Reported measurements

## HgTe (zincblende)
Experimental results
hole mass: 0.4 m_e

## Ge (density-of-states, 4 K)
Experimental results
hole mass: 0.37 m_e